Experimental results

Researchers measured Bi2S3 (Pnma, orthorhombic) and found that its band gap is 1.2 eV.
Researchers measured Lu2O3 and found that its band gap is 5.5 eV.
Researchers measured Na8Sn2(Ge2S6)2 (monoclinic) and found that its band gap is 2.1 eV.
When Eu3In2P4 (approximate, from ln rho = Eg/2kT fit over 130-300 K, resistivity vs temperature) is measured, the band gap is 0.5 eV.
Researchers measured Si (diamond, indirect, 300 K) and found that its band gap is 1.1 eV.
Researchers measured Al0.48In0.52As and found that its band gap is 1.6 eV.
When Y3Fe5O12 (garnet, mostly optical) is measured, the band gap is 3.0 eV.
Researchers measured Sb2Te3 (300 K) and found that its band gap is 0.3 eV.
When SiC (P63mc, 6H, exciton energy gap, at 4.2 or 6 K) is measured, the band gap is 3.0 eV.
When CdIn2Se4 (P-42m, α, indirect, optical absorption) is measured, the band gap is 1.5 eV.
Researchers measured Rb4Cu8Ge3S12 (cubic) and found that its band gap is 2.3 eV.
Researchers measured SrZnSnS4 (orthorhombic) and found that its band gap is 2.8 eV.
When Bi2S3 (Pnma, orthorhombic, indirect) is measured, the band gap is 1.3 eV.
Researchers measured KSb and found that its band gap is 0.8 eV.
When WO3 (distorted ReO3 type) is measured, the band gap is 2.4 eV.
Researchers measured Ga2O3 (C2/m, β, commonly accepted value) and found that its band gap is 4.8 eV.